Measured properties

RbBr (Fm-3m, NaCl structure, isothermal, dB_T/dP, 298 K) | experimental | pressure derivative of the bulk modulus 5.59
SrTiO3 (powder, tausonite) | experimental | pressure derivative of the bulk modulus 4.4